Experimental results

MnS (at 589 nm, 4-coordinate polymorph) | lab-measured | refractive index 2.43
Ba2NaNb5O15 (at 1014 nm, greatest principal value) | lab-measured | refractive index 2.263
MnSO4(H2O)5 (at 589 nm, least principal value, 298 K) | lab-measured | refractive index 1.495
Al2O3 (sapphire, in transparency range) | lab-measured | refractive index 1.77
Al2Si2O5(OH)4 (at 589 nm, nacrite, least principal value) | lab-measured | refractive index 1.557
Bi6As40S54 (amorphous, film, at 695 nm) | lab-measured | refractive index 2.9242
Ca5(PO4)3F (P63/m, at 589 nm, fluorapatite, Czochralski-grown, about 5% CaF2 deficient, along c) | lab-measured | refractive index 1.631
Be3Al2Si6O18 (at 589 nm, beryl, approximate, along c) | lab-measured | refractive index 1.575